Laboratory data

formula	spontaneous polarisation (measured) [μC/cm²]
BiSBr (II)	8.5
(NH4)2SO4 (maximum value)	0.5
Ca2B6O11(H2O)5 (colemanite, 253 K)	0.46
Li(N2H5)SO4 (296 K)	0.3
BiFeO3 (film, remanent, epitaxial on (111) SrTiO3, pseudocubic indices, along [111])	100
NH4In(SO4)2(H2O)12 (along [111])	0.4
BaZnF4 (along a)	9.7
BiFeO3 (R3c, distorted perovskite, approximate)	100